Laboratory data

[measured] LaSrGaO4 (at 10 GHz, 300 K): static permittivity = 22
[measured] BaTiO3 (ceramic, 0.1 wt% Er additive, at 1 kHz, 300 K): static permittivity = 1120
[measured] CaHo0.5Ta0.5O3 (ceramic, microwave frequency): static permittivity = 28
[measured] (Mg0.95Co0.05)2TiO4 (ceramic, at microwave frequency): static permittivity = 16
[measured] KCl (at about 100 Hz): static permittivity = 4.9
[measured] Nd2BaZn0.85Cu0.15O5 (ceramic, microwave frequency): static permittivity = 22
[measured] Ca(Li0.233Nb0.467Sn0.3)O3 (Pnma, ceramic, orthorhombic perovskite, CaTiO3 type, at 11-13 GHz, oxygen-deficient (O3-delta), sintered 1150 C 5 h, bulk density 4.44 g/cm3): static permittivity = 24
[measured] BeO (ceramic, at 1 MHz, ceramic of density 2.80 g/cm3): static permittivity = 6.5
[measured] LiBaF3 (cubic): static permittivity = 12
[measured] Ca(Tb0.5Ta0.5)O3 (ceramic, perovskite, microwave frequency): static permittivity = 28
[measured] SiO2 (amorphous, film, dry thermal oxide, at 1 MHz): static permittivity = 3.8
[measured] ZrO2 (tetragonal, average over directions): static permittivity = 40
[measured] Ca0.4Li0.3Nd0.3TiO3 (ceramic, at microwave (GHz) frequency): static permittivity = 126
[measured] TlI (at 10 MHz, 466 K): static permittivity = 37
[measured] Ge (table mostly at 300 K): static permittivity = 16
[measured] Ca16Li18Sm24Ti63O187 (ceramic, perovskite, microwave frequency, nominal composition): static permittivity = 105